Values from experiment

Al2O3 (χ, 298 K) | lab-measured | formation enthalpy -397 kcal/mol
KClO4 (298.15 K) | lab-measured | formation enthalpy -104 kcal/mol
UO2 (fcc cubic) | lab-measured | formation enthalpy -259 kcal/mol
HI3O8 (298 K) | lab-measured | formation enthalpy -92 kcal/mol
ThSi2 (298 K) | lab-measured | formation enthalpy -42 kcal/mol
Al2O3(H2O)3 (β-Al2O3·3H2O, 298 K) | lab-measured | formation enthalpy -609 kcal/mol
FeS2 (298 K) | lab-measured | formation enthalpy -43 kcal/mol
MnSb (298 K) | lab-measured | formation enthalpy -6.5 kcal/mol
Cs2O (298 K) | lab-measured | formation enthalpy -81 kcal/mol
GaF3 (298 K) | lab-measured | formation enthalpy -278 kcal/mol
CaH2 (298 K) | lab-measured | formation enthalpy -42 kcal/mol
SbBr3 | lab-measured | formation enthalpy -61 kcal/mol
CoCO3 (298 K) | lab-measured | formation enthalpy -173 kcal/mol
IrS2 (298 K) | lab-measured | formation enthalpy -33 kcal/mol
NaSn (298 K) | lab-measured | formation enthalpy -12 kcal/mol
VO2 (298 K) | lab-measured | formation enthalpy -176 kcal/mol
CoS (298 K) | lab-measured | formation enthalpy -19 kcal/mol
Mg2Pb | lab-measured | formation enthalpy -13 kcal/mol
NaAlSiO4 (nepheline, 298 K) | lab-measured | formation enthalpy -491 kcal/mol
TaSi2 (298 K) | lab-measured | formation enthalpy -28 kcal/mol
CuO | lab-measured | formation enthalpy -36 kcal/mol
LaH2 (from dissociation pressures) | lab-measured | formation enthalpy -50 kcal/mol
Ca3P2 (298 K) | lab-measured | formation enthalpy -125 kcal/mol
Mn2Sb (298 K) | lab-measured | formation enthalpy -7.8 kcal/mol
CaF2 (298 K) | lab-measured | formation enthalpy -290 kcal/mol
PbSiO3 (crystalline, 298 K) | lab-measured | formation enthalpy -275 kcal/mol
LiAl (298 K) | lab-measured | formation enthalpy -13 kcal/mol
ZrO2 (baddeleyite) | lab-measured | formation enthalpy -258 kcal/mol
NaCNS (298 K) | lab-measured | formation enthalpy -40 kcal/mol
LuI3 (β, 298 K) | lab-measured | formation enthalpy -133 kcal/mol
PrO1.703 (298 K) | lab-measured | formation enthalpy -224 kcal/mol
Zn(OH)2 (rhombic, 298 K) | lab-measured | formation enthalpy -154 kcal/mol